Measured properties

composition, source, thermal conductivity [W/(m K)]
"Mg2SiO4 (ceramic, forsterite, corrected to zero porosity, 1273 K)", measured, 2.44
"Bi2Te3 (p-type, 348 K)", measured, 0.987
Al2O3 (673 K), measured, 12.5
"C (film, bilayer graphene, two layers, mechanically exfoliated, in the basal plane)", measured, 620
Ca5(PO4)3F (along a), measured, 2.4
NbB2 (473 K), measured, 19.7
Pd (99.99% pure bonding wire), measured, 75
"Sb (R-3m, rhombohedral, 298 K)", measured, 24